Measured properties

- AgSbS2: melting point (experimental) 509 °C